Laboratory data

| compound | bond length [Å], measured |
|---|---|
| BaFe12O19 (P63/mmc, magnetoplumbite (M type), five-coordinate Fe (2b site) to O_R2, for Fe-O) | 1.886 |
| KH2PO4 (for P-O, 132 K) | 1.538 |